Laboratory data

Measurements on CsI (Tl-activated scintillator) yield a density of 4510 kg/m³.
By experiment, one obtains for P (white (P4), 293 K) a density of 1820 kg/m³.
Measurements on K (100 K) yield a density of 898 kg/m³.
Measurements on Mg0.8Fe0.2SiO3 (orthorhombic (bronzite)) yield a density of 3354 kg/m³.
By experiment, one obtains for Fe80B20 (amorphous, annealed at 593 K for 7.2 ks) a density of 7393 kg/m³.
Measurements on Zr0.75Y0.4Pr0.1O2.25 (Fm-3m, cubic fluorite) yield a density of 5690 kg/m³.
Measurements on In (tetragonal 4/mmm) yield a density of 7300 kg/m³.
By experiment, one obtains for Na2S2O3(H2O)5 a density of 1708 kg/m³.
Measurements on Te (hexagonal) yield a density of 6236 kg/m³.
By experiment, one obtains for Ca4Al6Si6O24CO3 (meionite (scapolite group)) a density of 2760 kg/m³.
Measurements on CaCl2(H2O)6 (hexagonal, 277 K) yield a density of 1718 kg/m³.
Measurements on Ag (average, cast-hammered, 298 K) yield a density of 10510 kg/m³.
Measurements on Ba (100 K) yield a density of 3640 kg/m³.
By experiment, one obtains for Ag (600 K) a density of 10300 kg/m³.
Measurements on Zr (polycrystal, 1800 K) yield a density of 6300 kg/m³.
Measurements on ZnO (bulk value) yield a density of 5606 kg/m³.
By experiment, one obtains for H2 (solid, solid just below freezing point) a density of 89 kg/m³.
Measurements on C0.75H0.25 (amorphous, film, a-C:H, rf-PECVD) yield a density of 1750 kg/m³.
By experiment, one obtains for Zn5(OH)6(CO3)2 (C2/m, hydrozincite) a density of 4000 kg/m³.
Measurements on MnCl2 yield a density of 2970 kg/m³.
Measurements on Sr2FeMoO6 (tetragonal double perovskite) yield a density of 5714 kg/m³.
Measurements on AmN (298 K) yield a density of 13620 kg/m³.
By experiment, one obtains for Al2SiO5 (Pnma, sillimanite) a density of 3241 kg/m³.
Measurements on Si3N4 (α) yield a density of 3184 kg/m³.
Measurements on CO2 (solid, solid at equilibrium with its vapour, 216.55 K) yield a density of 1512.4 kg/m³.
By experiment, one obtains for H2O (ice, 173 K) a density of 928 kg/m³.
By experiment, one obtains for CuCN (298 K) a density of 2920 kg/m³.
By experiment, one obtains for CdSe (hexagonal 6mm) a density of 5684 kg/m³.
Measurements on Nb2O5 (hexagonal) yield a density of 4860 kg/m³.
By experiment, one obtains for Ag2S a density of 7310 kg/m³.
By experiment, one obtains for InN (P63mc, wurtzite, 300 K) a density of 6810 kg/m³.
By experiment, one obtains for ZnSO4(H2O)7 (298 K) a density of 1957 kg/m³.